Experimental results

formula	unit cell (measured)
Ag8SiTe6 (α, cubic, 163 K)	a = 23.017 Å